Laboratory data

composition	heat capacity (experimental) [J/(mol K)]
BN (P63mc, w-BN (wurtzite), 300 K)	16.51
HgO (273 K)	44
Mg2Al4Si5O18 (cordierite, 296.41 K)	450.7
Cu2Se (below 110 C transition, 293 K)	90.27
ZrN (Fm-3m, B1, 298 K)	40.4
U (polycrystal, high purity, β-treated, 298 K)	27.8
CuSO4 (298.15 K)	98.9
MgAl2O4 (spinel)	113
PbO (litharge, mean over 0-100 C, 273 to 373 K)	46.8
Os	24.38
CaO (Fm-3m, rock salt, 300 K)	42.21
NaNH2 (298 K)	66.15
CsOH (298 K)	69.9
Ag6In4.4Sb61Te28.6 (film, crystalline)	2570
Co (298 K)	24.81
Rh (293 K)	25.1
MnO (298 K)	44.76
Cu (Fm-3m, polycrystal, fcc, oxygen-free copper, 293 K)	24.5
Ca (mean over 0 to 100 C, 273 to 373 K)	24.8
CuSe (α, 298 K)	50.3
PbMoO4	120
LiNO3 (298 K)	89.1
Al (298 K)	25.7
Pr (hexagonal, 298 K)	28.3
C (diamond, 298 K)	6.282
Al2O3 (R-3c, corundum, 298 K)	79.92
Au (mean over the temperature range, 273 to 373 K)	26
Mg7Si8O22(OH)2 (anthophyllite, 273 K)	578
UO2(NO3)2(H2O)6 (298 K)	468.8
Si3N4 (298.15 K)	93.01
Yb0.01Y0.99Al3(BO3)4 (298 K)	308
MnS (α, 298.15 K)	50